formula & method & resistivity [μΩ cm] \\
\hline
Pb (chemical lead, typical value, 298 K) & experiment & 21 \\
As (α, 293 K) & experiment & 33.55 \\
Mo3Si (cubic) & experiment & 45 \\
W (1273 K) & experiment & 33.2 \\
In (face-centred tetragonal, 273 K) & experiment & 8.2 \\
Cr2GeC (211 MAX phase, 300 K) & experiment & 72 \\
Yb (Fm-3m, fcc) & experiment & 29.4 \\
In (293 K) & experiment & 9 \\
ZrBe13 (300 K) & experiment & 16.4 \\
Zn (ideal, residual resistivity subtracted, 273 K) & experiment & 5.45 \\
Fe0.990Ni0.010 (99 wt% Fe, 300 K) & experiment & 12.4 \\
Be (at normal temperature, along c) & experiment & 3.58 \\